{"formula": "AlZr3 (Pm-3m, Cu3Au type)", "source": "measured", "superconducting temperature [K]": 0.72}
{"formula": "Tl2CaBa2Cu2O8 (film, 0.7 um thin film, highest Tc, oxygen content not determined)", "source": "measured", "superconducting temperature [K]": 97}
{"formula": "HfMo2 (P63/mmc, MgNi2 type)", "source": "measured", "superconducting temperature [K]": 0.05}
{"formula": "YBa2Cu3O7 (ceramic, approximate)", "source": "measured", "superconducting temperature [K]": 92}
{"formula": "Ag0.438Hg0.562 (D82)", "source": "measured", "superconducting temperature [K]": 0.64}
{"formula": "Tl1.7Ba2Ca1.06Cu2.32O8 (tetragonal, unspecified oxygen excess delta)", "source": "measured", "superconducting temperature [K]": 108}
{"formula": "SrTiO3 (superconducting only when reduced or doped)", "source": "measured", "superconducting temperature [K]": 0.25}
{"formula": "Zr0.76Fe0.24 (amorphous, sputtered, annealed 1 h at 250 C; linear part extrapolated to R = 0)", "source": "measured", "superconducting temperature [K]": 1.6}